formula	linear thermal expansion coefficient (experimental) [10⁻⁶/K]
Te (along c, 300 K)	-2
Ca2GeO4 (γ (olivine type), approximate, along a, 298 to 773 K)	10
La0.8Sr0.2Co0.8Fe0.2O3	20.7
HfO2	6.3
Fe (approximate value, 298 K)	12
Rb (table's 0-100 C range extends above melting point)	90
Al2O3 (R-3c, ceramic, α (corundum), 99.5% alumina, 3.87 g/cm3, 298 to 473 K)	6.9
Al (273 to 373 K)	23.8
Al2O3 (ceramic, 99.9% pure, 73 to 298 K)	3.6
Mo (fibre, 373 K)	5
Li0.25Mg2Al4.25Si4.75O18 (hexagonal cordierite (indialite structure), along a, 298 to 998 K)	2.32
Pb (99.93% Pb, 0.08% Cu)	28.98
Si3N4 (amorphous, film, PECVD)	3
C (graphite, along c, 1273 to 2073 K)	28.09
Mo5Si3 (I4/mcm, D8m, along c, 300 K)	11.5
Zn (288 K)	27.3
Pu (Fddd, γ, orthorhombic, mean of the three principal coefficients, 483 to 583 K)	34
Dy2O3 (Ia-3, C-type rare earth, approximate, common value for several rare-earth oxides, 933 to 1803 K)	9.4
Al2O3 (R-3c, sapphire, rod axis 59 degrees from c-axis; relative to length at 293 K, along 59° from c, 600 K)	7.82
Be (polycrystal, vacuum hot-pressed, hot extruded, 293 to 700 K)	14.9
Si3N4 (ceramic, commercial substrate, likely contains sintering aids, 298 to 673 K)	3
(ZrO2)0.97(Y2O3)0.03 (ceramic, 3YSZ electrolyte)	10.8
AgCl (473 K)	34.54
SiC (ceramic, approximate)	4.7